Measured properties

Researchers measured UPd2Al3 and found that its Néel temperature is 14.5 K.

When SmMnO3 is measured, the Néel temperature is 60 K.

Researchers measured Dy (helical antiferromagnet to paramagnet) and found that its Néel temperature is 179 K.

Researchers measured NpCoGa5 and found that its Néel temperature is 47 K.

Researchers measured MnNi (Fm-3m, γ) and found that its Néel temperature is 453 K.

When Ce4Pt12Sn25 (zero field) is measured, the Néel temperature is 0.19 K.

When TmFeO3 is measured, the Néel temperature is 631 K.

When ErFeO3 (Fe sublattice, canted with weak ferromagnetism) is measured, the Néel temperature is 643 K.

When NiS (P63/mmc, NiAs type, approximate, sample dependent, coincides with insulator-metal transition) is measured, the Néel temperature is 240 K.

Researchers measured TmVO3 (distorted perovskite, V sublattice) and found that its Néel temperature is 106 K.

When GdH2 (Fm-3m, fluorite type) is measured, the Néel temperature is 18.3 K.

When BiFeO3 is measured, the Néel temperature is 640 K.